compound	superconducting temperature (measured) [K]
RbV3Sb5 (P6/mmm)	0.92
MgB2	39
Bi2Sr2CaCu2O8 (Bi2212, doped with 1.6% Co on Cu sites)	57
Nb3Te (Pm-3n, A15)	2.5
Zr0.93Rh0.07 (bcc)	6
HoMo6S8 (upper transition; superconductivity lost again at 0.65 K)	1.8
AgMo4S5 (hR15 (Mo6PbS8 type))	9.1
La1.85Sr0.15CuO4 (tetragonal)	38
Nb3Sn (fast-neutron irradiated 4x10^20 cm^-2, annealed 550 C)	7
Bi2Sr2CaCu2O8 (Bi2212, overdoped)	73
BiPt	1.2
HgBa2CaCu2O6.5	128
NbC0.97 (Fm-3m, B1, disordered)	9.8
BaPb0.75Sb0.25O3 (approximate)	3.5
YBa2Cu4O8 (orthorhombic, maximum reported Tc)	80
Bi2Sr2CaCu2O8 (film, 2212, zero resistance, 3000 A thick film)	88